Experimental results

[measured] GaN (acceptor, electron trap, neutron irradiated, for N interstitial): defect level below the conduction band = 1 eV
[measured] GaP (acceptor, for V): defect level below the conduction band = 0.58 eV
[measured] Si (approximate, charge transition disputed, for vacancy-arsenic pair): defect level below the conduction band = 0.4 eV
[measured] InP (film, electron trap, DLTS activation energy, undoped n-type MOCVD layer, for Fe-related defect): defect level below the conduction band = 0.78 eV
[measured] Si (oxygen-containing silicon, for oxygen-associated defect of the 12 micron infrared band): defect level below the conduction band = 0.17 eV
[measured] Ga2O3 (deep donor, Ir3+/Ir4+, Ga(II) site, optical threshold, for Ir): defect level below the conduction band = 2.2 eV
[measured] Si (for Pb): defect level below the conduction band = 0.17 eV
[measured] GaAs (0/+ level of off-centre O at As site (O-V_As, possibly with two As antisites), negative-U centre, for O): defect level below the conduction band = 0.14 eV
[measured] AgBr (donor E', thermal activation energy, chalcogenide ion presumed on halide site, for Se): defect level below the conduction band = 0.075 eV
[measured] Si (acceptor, neutral to singly negative, for vacancy-oxygen pair (A-center)): defect level below the conduction band = 0.17 eV
[measured] GaN (Mg-related deep trap, for Mg): defect level below the conduction band = 0.6 eV
[measured] SiC (P63mc, 4H, donor, V5+/V4+, for V): defect level below the conduction band = 1.4 eV